| composition | unit cell, experimental |
|---|---|
| Ca2P4O12(H2O) | a = 7.72 Å, b = 10.52 Å, c = 7.15 Å |
| Fe1.5Cr0.5O3 (R-3c, D5_1) | a = 5.01 Å, c = 13.71 Å |
| UPTe (pseudo-tetragonal cell, monoclinic distortion, 120 K) | a = 4.101 Å, c = 16.971 Å |
| SiC (alpha, 300 K) | a = 3.08 Å |
| TeF6 (cubic, 233 K) | a = 6.33 Å |
| NaBH4 (P42/nmc, low-temperature tetragonal, below 190 K) | a = 4.332 Å |
| TlSe (tetragonal) | a = 8.036 Å, c = 7.014 Å |
| Sm1.32Pb1.68Ge1.67Se7 (hexagonal) | c = 6.627 Å |
| PbBa0.7Sr1.3EuCeCu3O10.43 (polycrystal, Pb2222, tetragonal, annealed in O2) | a = 3.859 Å, c = 16.56 Å |
| KMgF3 (perovskite-type) | a = 3.973 Å |
| UO3 (η, orthorhombic, prepared at 30 kbar) | a = 7.511 Å, b = 5.466 Å, c = 5.224 Å |
| Mo (Im-3m, polycrystal, bcc, sintered bar and arc-cast ingot, polished section, 298 K) | a = 3.147 Å |
| Li2MoO3 (α, cubic) | a = 8.3 Å |
| Nb0.779Sn0.221 (Pm-3n, powder, A15, annealed at 700 C and quenched) | a = 5.284 Å |
| Ca2Ce3(CO3)5F3 (roentgenite, hexagonal axes) | a = 7.131 Å |
| TaC0.46 (α-Ta2C, hexagonal C6 type) | a = 3.1 Å, c = 4.931 Å |